- Na2Si4O9 (ertixiite, cubic): density (measured) 2.35 g/cm³
- Ba(OH)2(H2O)8 (293 K): density (measured) 2.13 g/cm³
- SiC (F-43m, polycrystal, beta, CVD, 298 K): density (measured) 3.21 g/cm³
- Mn (gamma, 293 K): density (measured) 7.18 g/cm³
- KH2PO4 (tetragonal, given as specific gravity): density (measured) 2.338 g/cm³
- U3Si (bct): density (measured) 15.58 g/cm³
- MgSiO3 (enstatite, orthorhombic): density (measured) 3.2 g/cm³
- MnO2 (pyrolusite (β), 298 K): density (measured) 5.118 g/cm³
- ZnSiAs2 (I-42d, chalcopyrite, 298 K): density (measured) 4.72 g/cm³
- Y2(SO4)3(H2O)8 (288 to 298 K): density (measured) 2.56 g/cm³
- CsI (Na-doped scintillator): density (measured) 4.51 g/cm³
- InSb (298 K): density (measured) 5.79 g/cm³
- Ca4(CO3)Si6Al6O24 (I4/m, meionite): density (measured) 2.76 g/cm³
- Na3Fe(SO4)3(H2O)3 (ferrinatrite): density (measured) 2.55 g/cm³
- PbMoO4 (I41/a, wulfenite, specific gravity): density (measured) 6.8 g/cm³
- P (cubic): density (measured) 1.84 g/cm³
- Nd (hcp, 293 K): density (measured) 7.003 g/cm³
- C (graphite): density (measured) 2.18 g/cm³
- Fe3(AsO4)2(OH)3(H2O)5 (P-43m, pharmacosiderite, natural crystal, Cornwall): density (measured) 2.797 g/cm³
- Au (approximate value, 373 K): density (measured) 19.3 g/cm³
- Al2O3 (R-3c, α (corundum), from lattice parameters): density (measured) 3.99 g/cm³
- FeCr2S4 (Cr3S4 type): density (measured) 4.19 g/cm³
- PdPu (Pnma, FeB type, X-ray density): density (measured) 12.65 g/cm³
- Ta2B (tetragonal): density (measured) 15.18 g/cm³
- RbClO4: density (measured) 3.01 g/cm³
- Ag2GeS3 (orthorhombic, experimental): density (measured) 4.82 g/cm³
- C (amorphous, film, tetrahedral amorphous carbon, 1000 A film, pulsed laser deposited at 44 J/cm2): density (measured) 3.08 g/cm³
- Cu (fibre): density (measured) 8.9 g/cm³
- Mo (specific gravity of solid metal): density (measured) 10.2 g/cm³
- Ge0.76Sn0.24Se5 (amorphous, 293 K): density (measured) 4.365 g/cm³
- Mg3Si2O5(OH)4 (antigorite, specific gravity): density (measured) 2.57 g/cm³
- Mg6Fe2(CO3)(OH)16(H2O)4 (pyroaurite, calculated from X-ray cell): density (measured) 2.1 g/cm³